Measured properties

- LiNbO3 (296 K): spontaneous polarisation (experimental) 71 μC/cm²
- KH2PO4 (ferroelectric phase below Tc, approximate, along c): spontaneous polarisation (experimental) 5 μC/cm²
- BiFeO3 (film, remanent, epitaxial on (111) SrTiO3, pseudocubic indices, along [111]): spontaneous polarisation (experimental) 100 μC/cm²
- Pb(Mg0.33Nb0.67)O3 (143 K): spontaneous polarisation (experimental) 14 μC/cm²
- PbTiO3 (approximate, 298 K): spontaneous polarisation (experimental) 75 μC/cm²
- KSr2Nb5O15 (tetragonal tungsten bronze, along c, 295 K): spontaneous polarisation (experimental) 29 μC/cm²
- Gd2(MoO4)3 (416 K): spontaneous polarisation (experimental) 0.1 μC/cm²
- LiNbO3 (ferroelectric, trigonal, approximate, along c, 298 K): spontaneous polarisation (experimental) 70 μC/cm²
- Pb5Ge3O11 (remanent, Czochralski-grown, along c, 298 K): spontaneous polarisation (experimental) 4.8 μC/cm²
- Ba2NaNb5O15 (along c, 298 K): spontaneous polarisation (experimental) 40 μC/cm²
- Pb(Fe0.6667W0.3333)O3 (perovskite): spontaneous polarisation (experimental) 14.3 μC/cm²
- KH2PO4 (ferroelectric phase): spontaneous polarisation (experimental) 4.8 μC/cm²
- La2Ti2O7 (loop not fully saturated, 298 K): spontaneous polarisation (experimental) 5 μC/cm²
- LiNbO3 (approximate value, along c, 298 K): spontaneous polarisation (experimental) 70 μC/cm²
- NH4V(SO4)2(H2O)12 (II, about 2 K below the Curie temperature, 60 Hz): spontaneous polarisation (experimental) 1 μC/cm²
- Pb(Zn0.33Nb0.67)O3 (398 K): spontaneous polarisation (experimental) 24 μC/cm²